Laboratory data

## MgF2
Measured results
melting point: 1528 K

## HCl (II)
Measured results
melting point: 158.91 K

## NaH2PO4(H2O)2 (orthorhombic)
Measured results
melting point: 330.4 K

## MoO3 (MoO3 type)
Measured results
melting point: 1068 K

## Ni (polycrystal, 99.99% pure, annealed)
Measured results
melting point: 1728 K

## H2Se (I)
Measured results
melting point: 207.43 K

## LiNbO3 (trigonal)
Measured results
melting point: 1526 K

## Al6Si2O13
Measured results
melting point: 2120 K

## Cu6Gd (incongruent)
Measured results
melting point: 1138 K

## GdSb (HT)
Measured results
melting point: 2403 K

## KSb (P21/c)
Measured results
melting point: 878 K

## ThO2 (Fm-3m, fluorite)
Measured results
melting point: 3520 K